ZnSe (wurtzite, 4 K) | measured | zone-centre LO phonon 31.8 meV
AgBr (low temperature) | measured | zone-centre LO phonon 17 meV
ZnSe (P63mc, wurtzite, 4 K) | measured | zone-centre LO phonon 31.8 meV
InAs | measured | zone-centre LO phonon 29 meV